{"formula": "Hg5Ga2Te8", "source": "measured", "melting point [K]": 970}
{"formula": "TaBr5", "source": "measured", "melting point [K]": 528}
{"formula": "IrF6 (bcc)", "source": "measured", "melting point [K]": 317.1}
{"formula": "Cs2MgCl4", "source": "measured", "melting point [K]": 813}
{"formula": "ZnSiAs2 (I-42d, chalcopyrite)", "source": "measured", "melting point [K]": 1311}
{"formula": "CaB6 (cubic)", "source": "measured", "melting point [K]": 2373}
{"formula": "(NaOH)2(H2O)7", "source": "measured", "melting point [K]": 289}
{"formula": "GaSb (fcc)", "source": "measured", "melting point [K]": 985}
{"formula": "KBrO3", "source": "measured", "melting point [K]": 707}
{"formula": "Er2SiO5", "source": "measured", "melting point [K]": 2250}
{"formula": "MoCl5 (NbCl5 type)", "source": "measured", "melting point [K]": 467}
{"formula": "Al (freezing point, ITS-90 fixed point)", "source": "measured", "melting point [K]": 933.47}
{"formula": "Ge (cr)", "source": "measured", "melting point [K]": 1211.4}
{"formula": "NH4HSO4", "source": "measured", "melting point [K]": 428}
{"formula": "TaBr5 (monoclinic)", "source": "measured", "melting point [K]": 539}
{"formula": "PbCl2", "source": "measured", "melting point [K]": 772}
{"formula": "CaZrO3 (approximate)", "source": "measured", "melting point [K]": 2615}
{"formula": "Ta0.8Zr0.2C (solid solution 4TaC + ZrC)", "source": "measured", "melting point [K]": 4215}
{"formula": "Cs2BeCl4 (congruent)", "source": "measured", "melting point [K]": 881}
{"formula": "La2CaB10O19", "source": "measured", "melting point [K]": 1338}
{"formula": "Zn (P63/mmc, hcp)", "source": "measured", "melting point [K]": 692.73}
{"formula": "Na2SiO3 (orthorhombic)", "source": "measured", "melting point [K]": 1361}
{"formula": "GeO2 (quartz)", "source": "measured", "melting point [K]": 1384}
{"formula": "SrO", "source": "measured", "melting point [K]": 2933}
{"formula": "H2 (hex)", "source": "measured", "melting point [K]": 14}
{"formula": "HfC (approximate value)", "source": "measured", "melting point [K]": 4200}
{"formula": "Cu (temperature on IPTS-68 scale)", "source": "measured", "melting point [K]": 1358}
{"formula": "Ir (Fm-3m, fcc)", "source": "measured", "melting point [K]": 2719}
{"formula": "Ga", "source": "measured", "melting point [K]": 302.7}
{"formula": "Rh (IPTS-68 scale)", "source": "measured", "melting point [K]": 2236}
{"formula": "LiH (approximate)", "source": "measured", "melting point [K]": 960}
{"formula": "FeO", "source": "measured", "melting point [K]": 1690}